Experimental results

| compound | activation energy of diffusion [kcal/mol], lab-measured |
|---|---|
| Co (polycrystal, paramagnetic, for Ni, 1465 to 1570 K) | 60.2 |